Values from experiment

- CdSe (clamped, in the basal plane): static permittivity (experimental) 9.33
- NiO (above 100 kHz, 298 K): static permittivity (experimental) 12
- CdS (wurtzite, in the basal plane, 298 K): static permittivity (experimental) 9.3
- Yb2BaCu0.25Ni0.75O5 (ceramic, at microwave frequency): static permittivity (experimental) 12.6
- CdTe: static permittivity (experimental) 10.7
- K0.8Na0.2NbO3 (orthorhombic, at 10 kHz, pseudocubic direction, along [011], 298 K): static permittivity (experimental) 392
- SiC (F-43m, 3C, 300 K): static permittivity (experimental) 9.72
- KH2PO4 (clamped, along a): static permittivity (experimental) 42
- Al2O3 (corundum, natural ruby, along c): static permittivity (experimental) 11.3
- Pb0.85La0.1Ti0.2Zr0.8O3 (ceramic, approximate value, nominal composition, low d.c. field): static permittivity (experimental) 2000
- CdS (hexagonal, point group 6mm, along 40° from c): static permittivity (experimental) 9.3
- MnWO4 (component eps22, at 5 to 500 kHz, 298 K): static permittivity (experimental) 14.3
- NH4H2PO4 (tetragonal, unclamped, in the basal plane): static permittivity (experimental) 56
- Sr(La0.5Nb0.5)O3 (ceramic, microwave): static permittivity (experimental) 37
- BaTi4O9 (ceramic, microwave, commercial dielectric resonator ceramic): static permittivity (experimental) 38.6
- BaTiO3 (frequency unknown): static permittivity (experimental) 1600
- Al2O3 (ceramic, 99.5% Al2O3 ceramic, at 1 MHz, 293 K): static permittivity (experimental) 9.8
- CaMgSi2O6 (diopside): static permittivity (experimental) 10
- I2 (296 K): static permittivity (experimental) 10.3
- Ba8ZnTa6O24 (ceramic, microwave frequency): static permittivity (experimental) 30.5
- KH2AsO4 (small-signal, along c, 298 K): static permittivity (experimental) 22
- PbSe (Fm-3m, NaCl type, 77 K): static permittivity (experimental) 227
- Bi2Te3 (Sb2Te3 type, from two-oscillator fit, in the basal plane, 298 K): static permittivity (experimental) 360
- Pb(Ti0.48Zr0.52)O3 (ceramic, perovskite, tetragonal, free (constant stress), poled, along perpendicular to poling): static permittivity (experimental) 1180